Reported measurements

According to lab measurements, Ag (Fm-3m, fcc) has a linear thermal expansion coefficient of 18.6 10⁻⁶/K.

According to lab measurements, Ta (1073 K) has a linear thermal expansion coefficient of 7.53 10⁻⁶/K.

In the laboratory, Bi (along c, 313 K) shows a linear thermal expansion coefficient of 16.21 10⁻⁶/K.

According to lab measurements, Al2SiO5 (kyanite, along c, 298 to 1073 K) has a linear thermal expansion coefficient of 10.61 10⁻⁶/K.

In the laboratory, Ta4AlC3 (polycrystal, 413 MAX phase) shows a linear thermal expansion coefficient of 8.2 10⁻⁶/K.

In the laboratory, PbTe (300 K) shows a linear thermal expansion coefficient of 19.91 10⁻⁶/K.

According to lab measurements, MgMnSiO4 (olivine, along a, 293 to 1273 K) has a linear thermal expansion coefficient of 11 10⁻⁶/K.

In the laboratory, BN (F-43m, zincblende, 294 to 773 K) shows a linear thermal expansion coefficient of 4.8 10⁻⁶/K.

In the laboratory, Al2TiO5 (ceramic, microcracked, sintered 2 h at 1600 C, 298 to 1373 K) shows a linear thermal expansion coefficient of -0.4 10⁻⁶/K.

According to lab measurements, Os (273 to 373 K) has a linear thermal expansion coefficient of 5 10⁻⁶/K.

According to lab measurements, BN (pyrolytic, deposited at 1600 C, normal to deposition surface, along c, 273 to 1348 K) has a linear thermal expansion coefficient of 24 10⁻⁶/K.

According to lab measurements, ZrC0.95 (Fm-3m, NaCl type, 83 to 299 K) has a linear thermal expansion coefficient of 3.7 10⁻⁶/K.

In the laboratory, La0.7Ca0.3Cr0.85Co0.05Fe0.05Ni0.05O3 (513 to 1273 K) shows a linear thermal expansion coefficient of 10.8 10⁻⁶/K.

According to lab measurements, TaC (293 to 1873 K) has a linear thermal expansion coefficient of 7.29 10⁻⁶/K.

In the laboratory, C (graphite, typical value, along c) shows a linear thermal expansion coefficient of 27 10⁻⁶/K.

According to lab measurements, Ti (polycrystal, 99.7% purity) has a linear thermal expansion coefficient of 8.4 10⁻⁶/K.

In the laboratory, LaNb0.9Sb0.1O4 (I41/a, scheelite, in dry Ar, 624 to 1273 K) shows a linear thermal expansion coefficient of 9.1 10⁻⁶/K.

According to lab measurements, Ag (298 to 673 K) has a linear thermal expansion coefficient of 20.6 10⁻⁶/K.

In the laboratory, GdVO4 (I41/amd, zircon, along a, 298 to 873 K) shows a linear thermal expansion coefficient of 2.97 10⁻⁶/K.

In the laboratory, Al2O3 (ceramic, 99% Al2O3 ceramic, about 3.79 g/cm3) shows a linear thermal expansion coefficient of 7.74 10⁻⁶/K.

According to lab measurements, ZrC (ceramic) has a linear thermal expansion coefficient of 7 10⁻⁶/K.

In the laboratory, Al2O3 (trigonal, along c) shows a linear thermal expansion coefficient of 7.2 10⁻⁶/K.

In the laboratory, Fe (291 to 773 K) shows a linear thermal expansion coefficient of 14.2 10⁻⁶/K.

In the laboratory, Sc2(WO4)3 (film, orthorhombic, average, laser-deposited film annealed at 1000 C, 298 to 873 K) shows a linear thermal expansion coefficient of -7.17 10⁻⁶/K.